Values from experiment

formula, source, microindentation hardness [GPa]
"Al36.1O53.4Zr10.4 (amorphous, film, as-deposited by electron-beam evaporation)", experimental, 8.1
"ZrN (film, PVD coating, 1-4 um thick)", experimental, 22
ZnGeAs2 (chalcopyrite), experimental, 6.8
Cu2SnS3 (298 K), experimental, 2.77
CuGaTe2, experimental, 3.5
"TiC (film, 50 g load, CVD coating on WC-6%Co, CH4 flow 28 cm3/min)", experimental, 21.5
"TiO (Fm-3m, cubic NaCl type)", experimental, 13
BaSi2 (load 0.5 N), experimental, 9.11